{"formula": "TlSr2Ca0.5Pr0.5Cu2O7 (ceramic, 1212, corrected for porosity, 10 MHz, minor 1201 phase present, 80 K)", "source": "measured", "longitudinal speed of sound [km/s]": 3.49}
{"formula": "Fe3Al2Si3O12 (Ia-3d, almandine, Voigt-Reuss-Hill average, 298 K)", "source": "measured", "longitudinal speed of sound [km/s]": 8.42}
{"formula": "TiO2 (P42/mnm, rutile, Hill average from single-crystal constants, 298 K)", "source": "measured", "longitudinal speed of sound [km/s]": 9.2}
{"formula": "TlBr (cubic, along [111], 298 K)", "source": "measured", "longitudinal speed of sound [km/s]": 2.07}
{"formula": "LiBr (Fm-3m, polycrystal, NaCl structure, derived from elastic constants and density, VRH average)", "source": "measured", "longitudinal speed of sound [km/s]": 3.622}
{"formula": "Ni (298 K)", "source": "measured", "longitudinal speed of sound [km/s]": 5.81}
{"formula": "MgSiO3 (orthorhombic perovskite, direction given as direction cosines to a, b, c, along [-0.7071 0.7071 0.0025], 298 K)", "source": "measured", "longitudinal speed of sound [km/s]": 10.89}
{"formula": "Al2O3 (ceramic, 99.99% Al2O3, 1.5 um grains)", "source": "measured", "longitudinal speed of sound [km/s]": 10.9}
{"formula": "RbI (298 K)", "source": "measured", "longitudinal speed of sound [km/s]": 2.24}
{"formula": "Tl3AsSe3 (along c, 293 K)", "source": "measured", "longitudinal speed of sound [km/s]": 2.1}
{"formula": "NaCl (Fm-3m, rock salt, bulk (plate) velocity, X-cut, along [100])", "source": "measured", "longitudinal speed of sound [km/s]": 4.78}
{"formula": "BaMnF4 (orthorhombic, along b, 298 K)", "source": "measured", "longitudinal speed of sound [km/s]": 3.52}
{"formula": "MgSiO3 (enstatite)", "source": "measured", "longitudinal speed of sound [km/s]": 8.06}
{"formula": "BaTiO3", "source": "measured", "longitudinal speed of sound [km/s]": 5.64}
{"formula": "KI (along [100], 293 K)", "source": "measured", "longitudinal speed of sound [km/s]": 2.92}
{"formula": "Co (polycrystal, fcc + hcp, cast, mixed 33% fcc and 67% hcp)", "source": "measured", "longitudinal speed of sound [km/s]": 5.749}
{"formula": "SrTiO3 (cubic, along [110], 298 K)", "source": "measured", "longitudinal speed of sound [km/s]": 8.098}
{"formula": "Ba2DyAlO5 (ceramic)", "source": "measured", "longitudinal speed of sound [km/s]": 4.528}
{"formula": "NaCl (Fm-3m, rock salt, X-cut, along [100])", "source": "measured", "longitudinal speed of sound [km/s]": 4.78}
{"formula": "KH2PO4 (tetragonal, along c, 293 K)", "source": "measured", "longitudinal speed of sound [km/s]": 4.86}
{"formula": "Sr0.75Ba0.25Nb2O6 (4mm, along [001])", "source": "measured", "longitudinal speed of sound [km/s]": 5.5}
{"formula": "Si (from measured elastic constants, along [001])", "source": "measured", "longitudinal speed of sound [km/s]": 8.4}
{"formula": "Mg", "source": "measured", "longitudinal speed of sound [km/s]": 5.74}
{"formula": "SnO2 (cassiterite, mean value for mineral)", "source": "measured", "longitudinal speed of sound [km/s]": 6.95}
{"formula": "URu2Si2 (tetragonal, along a, 298 K)", "source": "measured", "longitudinal speed of sound [km/s]": 5.2}
{"formula": "CaCO3 (R-3c, calcite, along [10-10])", "source": "measured", "longitudinal speed of sound [km/s]": 7.35}
{"formula": "Mg2SiO4 (Pnma, olivine)", "source": "measured", "longitudinal speed of sound [km/s]": 8.564}
{"formula": "MgSiO3 (perovskite, isotropic aggregate (VRH) from single-crystal moduli, 298 K)", "source": "measured", "longitudinal speed of sound [km/s]": 10.94}
{"formula": "CaCO3 (calcite, along [001])", "source": "measured", "longitudinal speed of sound [km/s]": 5.43}
{"formula": "KBr (along [100])", "source": "measured", "longitudinal speed of sound [km/s]": 3.5}
{"formula": "CdSnO3 (polycrystal, perovskite structure)", "source": "measured", "longitudinal speed of sound [km/s]": 6.33}
{"formula": "Mg2SiO4 (Pnma, polycrystal, olivine structure, bulk density 3.182 g/cm3)", "source": "measured", "longitudinal speed of sound [km/s]": 8.5}